Measured properties

compound, source, transverse speed of sound [m/s]
"SiO2 (amorphous, from surface SV wave, 10 MHz, 293 K)", experimental, 3778
"Zn4Si2O7(OH)2(H2O) (hemimorphite, single observed shear mode, near b-c plane; along = direction cosines, along [-0.013,0.250,0.968], 298 K)", experimental, 2469
Li (at 12 MHz), experimental, 2820
"BaTiO3 (4mm, thickness shear, piezoelectrically stiffened, along a)", experimental, 3660
"K0.8Na0.2NbO3 ([001]C-poled, along [001])", experimental, 4210
NaCl (halite), experimental, 2630
"CdS (X-cut, along a)", experimental, 1760
"TeO2 (paratellurite, polarised [001], from elastic constants and density, along [100])", experimental, 2100
"GaP (F-43m, zincblende, polarised along [110], along [001], 300 K)", experimental, 4131
"Ba (Im-3m, bcc, 293 K)", experimental, 1325
"SiO2 (amorphous, fused quartz, hypersonic, 12.2 GHz)", experimental, 3740
"Zn4Si2O7(OH)2(H2O) (hemimorphite, single observed shear mode, near a-b plane; along = direction cosines, along [-0.68,-0.732,0.049], 298 K)", experimental, 2418